## Cu2OCl2 (for Cu)
Measured results
ordered moment: 0.66 μB

## CoCl2 (R-3m, for Co, 4.2 K)
Measured results
ordered moment: 3.1 μB

## Mn (fcc, for Mn, 298 K)
Measured results
ordered moment: 2.3 μB

## Y2Fe14B (8j2 site, for Fe)
Measured results
ordered moment: 2.8 μB

## CeP (at T = 0, for Ce)
Measured results
ordered moment: 0.8 μB

## NdOFeAs (for Fe)
Measured results
ordered moment: 0.25 μB

## ErMn2Ge2 (for Er)
Measured results
ordered moment: 7.7 μB

## FePd3 (ordered, for Pd, 300 K)
Measured results
ordered moment: 0.51 μB

## UNi2Al3 (approximate, incommensurate spin density wave, for U)
Measured results
ordered moment: 0.2 μB

## NdMn2Si2 (for Mn)
Measured results
ordered moment: 2.6 μB

## UPt3 (weak antiferromagnetic order, low temperature, for U)
Measured results
ordered moment: 0.02 μB

## Mn (γ, antiferromagnetic, for Mn)
Measured results
ordered moment: 2.4 μB

## Mn2Sb (Mn(I) site, for Mn, 298 K)
Measured results
ordered moment: 1.8 μB

## Y2Fe14B (8j1 site, for Fe, 4.2 K)
Measured results
ordered moment: 2.8 μB

## Ca3Co2O6 (CoII site, long-period incommensurate structure, moments along c, for Co)
Measured results
ordered moment: 5.3 μB

## MnTe (for Mn)
Measured results
ordered moment: 5 μB